Laboratory data

## CdSe (P63mc, wurtzite, 300 K)
Measured results
hole mobility: 100 cm²/(V s)

## SiC (F-43m, 3C, acceptor doping 1e16 cm-3)
Measured results
hole mobility: 40 cm²/(V s)

## Mg2Sn (298 K)
Measured results
hole mobility: 260 cm²/(V s)

## GaAs (intrinsic, purest form, drift, 300 K)
Measured results
hole mobility: 400 cm²/(V s)